| formula | Vickers hardness [kgf/mm²], experimental |
|---|---|
| Ho (polycrystal, approximate, evaluated value, 298 K) | 60 |
| HgTe (coloradoite, 30 g load, mean of natural mineral grains) | 30.7 |
| ZrC | 2560 |
| Au (Fm-3m, fcc) | 25 |
| Zr (HV10) | 140 |
| Ti0.876Mo0.062Nb0.062 (polycrystal, β (cubic), as-cast, 11.1 wt% Mo, 10.8 wt% Nb, possible trace omega phase) | 311.62 |
| Pt0.546Ni0.454 | 210 |
| SiC (approximate value) | 3300 |
| Au (99.99% purity, 293 K) | 28 |
| ZrW2 (Fd-3m, Cu2Mg type, HV 10) | 704 |
| Ti0.45Al0.46Nb0.09 (polycrystal, γ (massively transformed γ_M), HV2, oil-quenched from 1330 °C, almost completely massively transformed, high internal stresses) | 408 |
| Ti70Cr20Si10 (amorphous, melt-quenched amorphous alloy) | 590 |
| Ga (298 K) | 6.6 |
| Ir (annealed) | 220 |
| Cr3C2 (microhardness, 50 g load) | 1300 |
| Mo2B (tetragonal, microhardness) | 2500 |
| Al (polycrystal, annealed) | 19 |
| Ni6AlTa (P63/mmc, τ3, hexagonal DO24, grains in as-solidified Ni-Al-Ta alloy, approximate) | 430 |
| Co32Cr32Ni32Al4 (fcc) | 175.8 |
| Nd (10 kg load) | 35 |
| Fe3C (cementite) | 860 |
| Zn (polycrystal, bulk metallurgical metal, HV0.2 load) | 20 |
| Pu | 250 |
| AlN (298 K) | 1225 |